Researchers measured NaIO4 (tetragonal, 298 K) and found that its density is 4170 kg/m³.
Researchers measured Lu2O3 and found that its density is 9420 kg/m³.
When Fe2O3 (hematite) is measured, the density is 5260 kg/m³.
When Fe (Armco iron, 99.92% pure, 293.15 K) is measured, the density is 7850 kg/m³.
Researchers measured Ti (1600 K) and found that its density is 4320 kg/m³.
Researchers measured Ag (99.9% Ag, 298 K) and found that its density is 10500 kg/m³.
Researchers measured TaN (ε, hexagonal) and found that its density is 13800 kg/m³.
When TiB2 (hexagonal) is measured, the density is 4530 kg/m³.
Researchers measured AuSn (δ) and found that its density is 11700 kg/m³.
When Zn (293 K) is measured, the density is 7140 kg/m³.
Researchers measured Ti41.5Zr41.5Ni17 (icosahedral quasicrystal) and found that its density is 6080 kg/m³.
When Cr(NO3)3(H2O)9 is measured, the density is 1810 kg/m³.
When PbMg0.24Nb0.48Ti0.28O3 is measured, the density is 8100 kg/m³.
Researchers measured Zr0.67Y0.58Pr0.08O2.33 (Fm-3m, cubic fluorite) and found that its density is 5530 kg/m³.
When Ni (standard conditions) is measured, the density is 8900 kg/m³.
Researchers measured Zr (1000 K) and found that its density is 6400 kg/m³.
When TaB (Cmcm, CrB type) is measured, the density is 14200 kg/m³.